[measured] Sm2Ir2O7 (Fd-3m, pyrochlore, coincides with metal-insulator transition): Néel temperature = 117 K
[measured] YBa2Cu2.92Fe0.08O6.2 (k=[1/2,1/2,1/2]): Néel temperature = 443 K
[measured] Ce (β, h-layer Ce atoms, metastable phase): Néel temperature = 13.7 K
[measured] NpAs (Fm-3m, NaCl type, upper limit of 4+,4- magnetic order): Néel temperature = 175 K
[measured] GdCl3(H2O)6: Néel temperature = 0.185 K
[measured] NdFeAsO (rare-earth sublattice ordering): Néel temperature = 2 K
[measured] YbPtSb: Néel temperature = 0.34 K
[measured] Nd (labelled ordinary): Néel temperature = 8 K
[measured] TbMn2Ge2 (Mn sublattice; ferromagnetic at low temperature): Néel temperature = 414 K
[measured] Ce2Au3Sn6 (Cmcm, polycrystal, La2Zn3Ge6 type): Néel temperature = 2.54 K
[measured] NdMn2Si2 (Mn sublattice ordering): Néel temperature = 380 K
[measured] DyFe2Ge2: Néel temperature = 6 K
[measured] FeS (F-43m, cubic B3, orthorhombic below TN): Néel temperature = 238 K
[measured] Ce2RhIn8: Néel temperature = 2.79 K
[measured] Fe3Si4O10(OH)2 (minnesotaite): Néel temperature = 28 K
[measured] Tb (P63/mmc, α-cph, incommensurate): Néel temperature = 230 K
[measured] MnB2: Néel temperature = 760 K
[measured] Fe2O3 (R-3c, hematite (α, corundum), weak ferromagnetism below it, listed as Curie temperature): Néel temperature = 956 K
[measured] RbMnCl3: Néel temperature = 92 K
[measured] RbFeF3: Néel temperature = 101 K
[measured] CrPS4: Néel temperature = 36 K
[measured] Tb (approximate, helical antiferromagnetic below this): Néel temperature = 230 K
[measured] DyBa2Cu3O7 (polycrystal, rare-earth moment ordering, oxygen content 7-delta): Néel temperature = 0.9 K
[measured] TbMn2Si2 (Mn sublattice; ferromagnetic at low temperature): Néel temperature = 550 K